Experimental results

In the laboratory, Rb7Mo3Cl13(H2O) (powder, tetragonal cell) shows a unit cell of a = 17.2 Å, c = 14.6 Å.
In the laboratory, ScCo6Ge6 (HfFe6Ge6 type) shows a unit cell of a = 5.056 Å, c = 7.799 Å.
According to lab measurements, Ho has a unit cell of a = 3.576 Å, c = 5.617 Å.
In the laboratory, La (hexagonal) shows a unit cell of a = 3.77 Å, c = 12.131 Å.
According to lab measurements, GdNiB4 (I4/mmm, 298 K) has a unit cell of a = 7.58 Å, c = 8.561 Å.
In the laboratory, Tm2O2SO4 (powder, orthorhombic) shows a unit cell of a = 4.126 Å, b = 3.984 Å, c = 12.54 Å.
In the laboratory, W2P (hexagonal) shows a unit cell of a = 6.192 Å, c = 6.794 Å.
According to lab measurements, K4Na12Si28Zn8O72(H2O)18 (powder, RUB-17 (RSN type)) has a unit cell of a = 7.238 Å, b = 40.56 Å, c = 7.308 Å.
In the laboratory, AuZn (286 K) shows a unit cell of a = 3.151 Å.
According to lab measurements, Rb2NaScCl6 (Fm-3m, elpasolite (cubic K2NaAlF6 type)) has a unit cell of a = 10.364 Å.
In the laboratory, Fe4N (powder, γ, in multiphase product, ammonia at 350 C) shows a unit cell of a = 3.801 Å.
In the laboratory, VB2 (P6/mmm, C32, V-rich) shows a unit cell of a = 2.998 Å, c = 3.056 Å.
According to lab measurements, CaMgSi2O6 (diopside) has a unit cell of a = 9.7 Å, b = 8.9 Å, c = 5.25 Å.
According to lab measurements, Cu0.213Cr0.752Fe2.035O4 (Fd-3m, powder, spinel, 298 K) has a unit cell of a = 8.391 Å.
In the laboratory, K3Ni2F7 (I4/mmm, Sr3Ti2O7 type) shows a unit cell of a = 4.015 Å, c = 21.073 Å.
According to lab measurements, La2Te5 (Nd2Te5 type) has a unit cell of a = 4.465 Å, b = 44.7 Å, c = 4.465 Å.
In the laboratory, Rb0.30MoO3 (blue bronze) shows a unit cell of b = 7.55 Å, c = 10.094 Å.
According to lab measurements, Ag7AsS6 (billingsleyite, synthetic) has a unit cell of a = 14.96 Å, b = 14.99 Å, c = 10.56 Å.
In the laboratory, Cu2BaGeS4 (trigonal) shows a unit cell of a = 6.228 Å, c = 15.569 Å.
In the laboratory, Ti0.05Os0.95 (P63/mmc, hcp) shows a unit cell of a = 2.74 Å, c = 4.33 Å.
According to lab measurements, Cs2Cr3(BP4O14)(P4O13) (monoclinic) has a unit cell of a = 14.792 Å, b = 15.819 Å, c = 9.704 Å.
In the laboratory, LaSrVO4 (I4/mmm, K2NiF4 type) shows a unit cell of a = 3.87 Å, c = 12.65 Å.
According to lab measurements, Cu6Fe2SnS8 (mawsonite) has a unit cell of a = 10.745 Å, c = 10.711 Å.
According to lab measurements, SmBa2Cu3O7 (123, O7-delta) has a unit cell of c = 11.725 Å.
According to lab measurements, Ce2Fe17C2.5 (R-3m, Th2Zn17 type, C content approximate, 298 K) has a unit cell of a = 8.73 Å, c = 12.56 Å.
According to lab measurements, LuFeO3 (GdFeO3 type) has a unit cell of a = 5.21 Å, b = 7.56 Å, c = 5.55 Å.
In the laboratory, PrSi2 (α-GdSi2 type) shows a unit cell of a = 4.17 Å, b = 4.11 Å, c = 13.85 Å.
According to lab measurements, MgCO3 (R-3c, magnesite) has a unit cell of c = 14.92 Å.
According to lab measurements, MgO (Fm-3m, B1) has a unit cell of a = 4.213 Å.
According to lab measurements, Eu3Fe5O12 (powder, cubic, 303 K) has a unit cell of a = 12.488 Å.
In the laboratory, NbSi2 (P6222, C40) shows a unit cell of a = 4.8 Å, c = 6.59 Å.
In the laboratory, La (ABAC hexagonal, 298 K) shows a unit cell of a = 3.77 Å.